For OsNb3, the gap is zero.

NbRh is a metal, with no gap.